What is the forbidden gap of La3In? It has none, as it is a metal. LaNiC2 is a metallic conductor, and has no forbidden gap.